By experiment, one obtains for HgCr2Se4 (Fd-3m, spinel, optical measurements, 78 K) an optical gap of 0.44 eV. By experiment, one obtains for Hf0.67Si0.33O2 (amorphous, film, co-sputtered, composition approximate) an optical gap of 5.56 eV. By experiment, one obtains for Ba0.6Sr0.4TiO3 (film, Mn-doped) an optical gap of 3.48 eV. By experiment, one obtains for WO3 (film, indirect, thermally grown on W, aged by photoelectrolysis, approximate, photocurrent Tauc plot) an optical gap of 2.5 eV. Measurements on CuCrO2 (film, delafossite, N-doped) yield an optical gap of 3.19 eV. By experiment, one obtains for La2Sn2O7 (powder, cubic, hydrothermal powder, 13 nm crystallites, from absorption edge, UV-vis diffuse reflectance) an optical gap of 3.93 eV. Measurements on La2O3 yield an optical gap of 5.4 eV. Measurements on BiSI (light polarised E perpendicular to c, in the basal plane) yield an optical gap of 1.58 eV. By experiment, one obtains for LaBa2Ta5O13N2 (powder, indirect transition, diffuse reflectance Tauc plot) an optical gap of 2.77 eV. By experiment, one obtains for ZnO (film, undoped, direct, Tauc plot) an optical gap of 3.3 eV. By experiment, one obtains for Si (amorphous, film, evaporated, deposited at 538 K, Tauc plot) an optical gap of 1.5 eV. By experiment, one obtains for Si3N4 (amorphous, film, approximate value, membrane) an optical gap of 5.0 eV. Measurements on TaON (powder, β, analysed composition TaO1.24N0.84) yield an optical gap of 2.49 eV. Measurements on Pb0.94Sn0.06S (n-type, 1% Sb-doped, infrared diffuse reflectance) yield an optical gap of 0.35 eV. By experiment, one obtains for SnSe (film, orthorhombic, CVD film, p-type, may be Se-rich, optical absorption) an optical gap of 1.21 eV. Measurements on GaTe (film, average over samples, optical absorption edge) yield an optical gap of 1.42 eV. By experiment, one obtains for Bi2MoO6 (powder, diffuse reflectance Tauc plot) an optical gap of 2.66 eV. By experiment, one obtains for InN (P63mc, film, 6e+18 carriers per cm³, wurtzite, n-type, absorption edge at Fermi wave vector, includes Burstein-Moss shift, spectroscopic ellipsometry, in the basal plane) an optical gap of 0.78 eV. By experiment, one obtains for C (film, ion-beam deposited from 150 eV C-, 298 K) an optical gap of 0.94 eV. By experiment, one obtains for BaTiO3 (tetragonal, indirect, square-root absorption extrapolation, includes phonon energy, optical transmission, in the basal plane, 298 K) an optical gap of 3.0 eV. Measurements on GaN (P63mc, powder, wurtzite, optical, 293 K) yield an optical gap of 3.25 eV. Measurements on CdO (Fm-3m, film, NaCl type, highest carrier concentration, Moss-Burstein shifted) yield an optical gap of 2.7 eV. Measurements on Cu2O (film, cubic, direct allowed, sputtered nanocrystalline film, Tauc plot) yield an optical gap of 2.39 eV. By experiment, one obtains for HgGa2S4 (if edge analysed as direct transitions, unpolarized optical absorption) an optical gap of 2.84 eV. Measurements on GeSe3.5 (amorphous, optical absorption) yield an optical gap of 1.99 eV. Measurements on BiOBr (powder, Kubelka-Munk Tauc plot, undoped, coprecipitated photocatalyst, UV-vis diffuse reflectance) yield an optical gap of 2.42 eV. Measurements on Cu3BiS3 (direct forbidden Tauc fit, optical absorption) yield an optical gap of 1.28 eV. Measurements on Si (absorption edge of solar cell absorber, 298 K) yield an optical gap of 1.12 eV. By experiment, one obtains for ZnO (film, direct, Al-doped (about 2% Al2O3), sputtered in Ar with 4.78% O2, Tauc plot) an optical gap of 3.15 eV. By experiment, one obtains for Bi2O3 (β, optical absorption band edge) an optical gap of 2.6 eV. Measurements on NiS1.99 (298 K) yield an optical gap of 0.37 eV. By experiment, one obtains for Zn3N2 (film, direct transition assumed, optical absorption) an optical gap of 1.52 eV.